Measurements on GaAs (at 870 nm) yield a refractive index of 3.6.

By experiment, one obtains for Tl2Ni(SO4)2(H2O)6 (at 589 nm, greatest principal value) a refractive index of 1.6.

By experiment, one obtains for CaSiO3 (at 589 nm, parawollastonite, greatest principal value) a refractive index of 1.6.

Measurements on SiO (amorphous, film, at 190.7 nm) yield a refractive index of 1.7.

By experiment, one obtains for ZnFe2(AsO4)2(OH)2 (at 589 nm, only one index listed) a refractive index of 1.9.

Measurements on Al2O3 (film, at 1550 nm) yield a refractive index of 1.7.

By experiment, one obtains for CaFCl (P4/nmm, at 589 nm, rorisite, in the basal plane) a refractive index of 1.7.

Measurements on GaAs (F-43m, zincblende, 300 K) yield a refractive index of 3.6.

By experiment, one obtains for MnAl(PO4)(OH)2(H2O) (at 589 nm, eosphorite, greatest principal value) a refractive index of 1.7.

By experiment, one obtains for BaAl2Si3O10(H2O)4 (P21212, at 589 nm, edingtonite, least principal value) a refractive index of 1.5.

Measurements on CaSiO3 (at 589 nm, pseudowollastonite, anisotropic crystal) yield a refractive index of 1.6.

By experiment, one obtains for TiO2 (I41/amd, anatase, visible light) a refractive index of 2.5.

By experiment, one obtains for BaCa(CO3)2 (P321, at 589 nm, paralstonite, in the basal plane) a refractive index of 1.7.

Measurements on Mg0.4Fe1.6SiO4 (Pnma, at 589 nm, olivine, natural mineral, minor Mn and Ca, greatest principal value) yield a refractive index of 1.8.

Measurements on Na4(SO4)(CO3) (at 589 nm, burkeite, least principal value) yield a refractive index of 1.4.

Measurements on Sr0.6Ba0.4Nb2O6 (P4bm, at 514 nm, tetragonal tungsten bronze, in the basal plane) yield a refractive index of 2.4.

Measurements on NaCaAlSi2O7 (at 589 nm, along c) yield a refractive index of 1.6.

By experiment, one obtains for Zn5(OH)6(CO3)2 (at 589 nm, hydrozincite, natural mineral, about 1% Mg on Zn site, greatest principal value) a refractive index of 1.7.

Measurements on ZnAl2O4 (Fd-3m, at 589 nm, gahnite, nearly pure natural gemstone) yield a refractive index of 1.8.

By experiment, one obtains for Bi (at 630 nm, bulk metal) a refractive index of 2.1.

Measurements on (SbO)2WO4 (P21212, at 589 nm, tungstibite, greatest principal value) yield a refractive index of 2.6.

Measurements on Na3AlF6 (film, cryolite, visible region) yield a refractive index of 1.4.

By experiment, one obtains for Fe2O3 (at 589 nm, hematite, in the basal plane) a refractive index of 3.2.

Measurements on CaAl12O19 (at 589 nm, hexagonal, in the basal plane) yield a refractive index of 1.8.